Ti (Im-3m, polycrystal, β, lower-energy term of two listed, for Ni, 1198 to 1873 K) by measurement -> diffusion prefactor D0 0.0092 cm²/s
Si (for Ga) by measurement -> diffusion prefactor D0 0.374 cm²/s
Fe0.9891V0.0109 (polycrystal, γ, for Fe, 1373 to 1573 K) by measurement -> diffusion prefactor D0 0.53 cm²/s
FeOOH (goethite, 3He, sample 111.4, domain radius 0.5 um, for He) by measurement -> diffusion prefactor D0 489 cm²/s
Nb (for C) by measurement -> diffusion prefactor D0 0.004 cm²/s
Cu (solute diffusion in dilute Cu-Co solid solution, for Co) by measurement -> diffusion prefactor D0 0.84 cm²/s
Ni0.75Sb0.25 (polycrystal, for Ni, 873 to 1273 K) by measurement -> diffusion prefactor D0 0.00069 cm²/s
Zr (α, for Zr) by measurement -> diffusion prefactor D0 0.059 cm²/s
La (Im-3m, γ (bcc, A2), for La, 1151 to 1183 K) by measurement -> diffusion prefactor D0 0.11 cm²/s
Nb0.82U0.18 (interdiffusion, for Nb-U, 1673 to 1873 K) by measurement -> diffusion prefactor D0 9600000 cm²/s
SiO2 (amorphous, silica glass, molecular diffusion, from two measurements, for O2) by measurement -> diffusion prefactor D0 0.00029 cm²/s
Fe0.96Sb0.04 (chemical interdiffusion, for Sb, 1053 to 1223 K) by measurement -> diffusion prefactor D0 43 cm²/s
U (polycrystal, gamma, for Co, 1056 to 1262 K) by measurement -> diffusion prefactor D0 0.000351 cm²/s
Fe0.905Cr0.095 (for Fe, 923 to 1073 K) by measurement -> diffusion prefactor D0 1110 cm²/s
C (graphite, for U, in the basal plane) by measurement -> diffusion prefactor D0 6760 cm²/s
Na (Im-3m, A2, representative literature value, for Na) by measurement -> diffusion prefactor D0 0.25 cm²/s